Experimental results

By experiment, one obtains for Cu2HgSnS4 (tetragonal, calculated from X-ray cell) a density of 5.66 g/cm³.

Measurements on SrSeO4 yield a density of 4.25 g/cm³.

By experiment, one obtains for K3Fe(CN)6 (290 K) a density of 1.8109 g/cm³.

By experiment, one obtains for Al6Si2O13 (mullite, theoretical density, approximate) a density of 3.19 g/cm³.

Measurements on BaCl2 yield a density of 3.92 g/cm³.

Measurements on Fe (polycrystal, hot-pressed powder, 100% of theoretical density) yield a density of 7.87 g/cm³.

Measurements on ZrN (given as specific gravity) yield a density of 7.32 g/cm³.

By experiment, one obtains for I (288 to 293 K) a density of 4.942 g/cm³.

By experiment, one obtains for Nb2O5 (monoclinic) a density of 4.6 g/cm³.

By experiment, one obtains for SiO2 (amorphous, bulk silica) a density of 2.19 g/cm³.

Measurements on Hg4(SO4)N2 (F-43m, gianellaite, measured specific gravity) yield a density of 7.19 g/cm³.

Measurements on UAs (Fm-3m, NaCl type) yield a density of 10.81 g/cm³.

Measurements on Ca5Si6O17(H2O)5 (Imm2, orthotobermorite 11 A, X-ray density, idealised formula) yield a density of 2.6 g/cm³.

Measurements on KAl(SeO4)2(H2O)12 (alum) yield a density of 1.991 g/cm³.

By experiment, one obtains for Be4B a density of 2.1 g/cm³.

By experiment, one obtains for BaFe18O27 (W-type hexagonal ferrite) a density of 5.31 g/cm³.

Measurements on MnB yield a density of 6.32 g/cm³.

By experiment, one obtains for Cu2ZnSiS4 (α, orthorhombic, experimental density) a density of 3.94 g/cm³.

Measurements on Ti (polycrystal, 99.9% iodide titanium, 298 K) yield a density of 4.5 g/cm³.

Measurements on Na4P2O7(H2O)10 (C2/c) yield a density of 1.82 g/cm³.

Measurements on PbMoO4 (I41/a, wulfenite, calculated from X-ray cell) yield a density of 6.815 g/cm³.

By experiment, one obtains for PuB a density of 13.935 g/cm³.

Measurements on NiCO3 yield a density of 4.4 g/cm³.

By experiment, one obtains for Na86(Al86Si106O384)(H2O)264 (Linde X, specific gravity, hydrated zeolite) a density of 1.93 g/cm³.

Measurements on Pb6Ag3Sb11S24 (ramdohrite) yield a density of 5.43 g/cm³.

By experiment, one obtains for RaCl2 (orthorhombic, 298 K) a density of 4.9 g/cm³.

Measurements on Ca3(PO4)2 (R3c, β) yield a density of 3.07 g/cm³.

Measurements on Ca5Si6O17(H2O)9 (tobermorite) yield a density of 2.2 g/cm³.

By experiment, one obtains for Sr(Cr0.67Re0.33)O3 (perovskite-type) a density of 5.992 g/cm³.

Measurements on Zn3(PO4)2(H2O)4 yield a density of 3.11 g/cm³.

By experiment, one obtains for Li (7Li isotope) a density of 0.539 g/cm³.

Measurements on CdS (greenockite) yield a density of 4.82 g/cm³.